[experimental] B2O3: cohesive energy = 6.18 eV per atom